Band gap
- CeRhSn: 0 eV
- URh2Ge2: 0 eV
- Rh3Te4: 0 eV
- RhAsSb: 0.4 eV
- RhBi2: 0 eV
- Rh4Sc5Si10: 0 eV